Values from experiment

- SrFe12O19 (P63/mmc, hexagonal M ferrite, 298 K): saturation magnetisation (lab-measured) 0.46 T
- Fe3N (film, 30 nm top layer of tunnel junction, 280 K): saturation magnetisation (lab-measured) 1 T
- Fe0.51Co0.49 (50 wt% Co, saturation induction): saturation magnetisation (lab-measured) 2.5 T
- Co: saturation magnetisation (lab-measured) 1.8 T
- MgFe2O4 (0 K): saturation magnetisation (lab-measured) 0.18 T
- ZnO (film, 30 nm thick, inkjet printed, undoped, 298 K): saturation magnetisation (lab-measured) 0.0063 T
- CoFe2O4 (Fd-3m, inverse spinel, 298 K): saturation magnetisation (lab-measured) 0.56 T
- Ni (Fm-3m, fcc): saturation magnetisation (lab-measured) 0.62 T
- CrO2 (tetragonal, rutile type, 293 K): saturation magnetisation (lab-measured) 0.65 T
- Fe64Ni36: saturation magnetisation (lab-measured) 1.3 T
- Y1.52Eu0.3Tm0.3Ca0.88Fe4.12Ge0.88O12 (Ia-3d, film, garnet, 298 K): saturation magnetisation (lab-measured) 0.022 T
- CrBr3 (low temperature, T to 0 K): saturation magnetisation (lab-measured) 0.34 T
- EuS (6 K): saturation magnetisation (lab-measured) 1.4 T
- Fe (Im-3m, bcc): saturation magnetisation (lab-measured) 2.2 T
- MnFe2O4 (Fd-3m, spinel, about 20% inverse, 0 K): saturation magnetisation (lab-measured) 0.7 T
- Sm2Fe17N2.94 (R-3m, Th2Zn17 type, 298 K): saturation magnetisation (lab-measured) 1.5 T